{"formula": "La2CuO4 (orthorhombic, slightly oxygen-deficient, La2CuO4-y, approximate)", "source": "experimental", "Néel temperature [K]": 220}
{"formula": "MnTe2 (Pa-3, pyrite, C2)", "source": "experimental", "Néel temperature [K]": 87.2}